Q: What hole mobility has been measured for SiC (4H, at doping of 1e16 cm-3, 298 K)?
A: 115 cm²/(V s).